By experiment, one obtains for Na0.5CoO2 (further transitions at 52 K and 24 K) a Néel temperature of 88 K. By experiment, one obtains for PrBa2Cu3O7 (ordering of Pr moments) a Néel temperature of 17 K. By experiment, one obtains for CrI3 (film, bilayer, antiferromagnetic interlayer coupling) a Néel temperature of 40 K. By experiment, one obtains for Nd (listed as special) a Néel temperature of 19 K. Measurements on Fe0.25NbSe2 yield a Néel temperature of 175 K. By experiment, one obtains for SmPdSn a Néel temperature of 11 K. By experiment, one obtains for Ba2FeF6 (I4/mmm) a Néel temperature of 48 K. Measurements on MnS (fcc Mn lattice) yield a Néel temperature of 165 K. Measurements on MnS (fcc lattice of magnetic ions) yield a Néel temperature of 160 K. By experiment, one obtains for Pd3Mn a Néel temperature of 170 K. By experiment, one obtains for CuBrLaNb2O7 (P4/mmm) a Néel temperature of 32 K. Measurements on UBi yield a Néel temperature of 290 K. By experiment, one obtains for CeSb (Fm-3m, rocksalt, stoichiometric sample, paramagnetic to AFP1 phase) a Néel temperature of 16 K. By experiment, one obtains for K2FeF4 a Néel temperature of 63 K. By experiment, one obtains for MnNiGe (Pnma, TiNiSi type) a Néel temperature of 356 K. Measurements on Ir0.25Mn0.75 yield a Néel temperature of 730 K. By experiment, one obtains for U3O8 (orthorhombic) a Néel temperature of 25 K. Measurements on BaMn2As2 (I4/mmm, ThCr2Si2 type) yield a Néel temperature of 625 K. Measurements on LiCoPO4 (Pnma, olivine) yield a Néel temperature of 22 K. Measurements on DyFeO3 (perovskite) yield a Néel temperature of 645 K. By experiment, one obtains for V2O3 (monoclinic, approximate; coincides with first-order monoclinic-corundum transition) a Néel temperature of 170 K. By experiment, one obtains for CeSb a Néel temperature of 16 K.